According to lab measurements, Mg (assignment to single vacancy uncertain) has a vacancy migration energy of 0.52 eV.
According to lab measurements, NaF (for Na) has a vacancy migration energy of 0.95 eV.
According to lab measurements, Nb (Im-3m, bcc) has a vacancy migration energy of 0.55 eV.
In the laboratory, Si (doubly negative vacancy) shows a vacancy migration energy of 0.17 eV.
In the laboratory, LaGaO3 (perovskite, for O) shows a vacancy migration energy of 0.66 eV.
In the laboratory, KBr (anion vacancy, analysed with dislocation model, for Br) shows a vacancy migration energy of 1.08 eV.
In the laboratory, Cu (monovacancy, deuteron-irradiated, 57Co-doped, from first-order kinetics) shows a vacancy migration energy of 0.69 eV.
In the laboratory, FeO (wüstite, Fe-deficient Fe1-yO, activation enthalpy of vacancy diffusion, independent of y, for Fe) shows a vacancy migration energy of 1.2055 eV.
In the laboratory, Mo (bcc) shows a vacancy migration energy of 1.35 eV.
In the laboratory, Si (V0 charge state, high-resistivity) shows a vacancy migration energy of 0.45 eV.
According to lab measurements, RbCl (enthalpy at elevated temperatures, for Cl) has a vacancy migration energy of 0.72 eV.
According to lab measurements, Co (P63/mmc, hcp) has a vacancy migration energy of 0.72 eV.